Measured properties

## Ba(NbO3)2 (orthorhombic)
Measured results
melting point: 1455 °C

## CrBr2
Measured results
melting point: 842 °C

## WC
Measured results
melting point: 2871 °C

## Cr2O3
Measured results
melting point: 2200 °C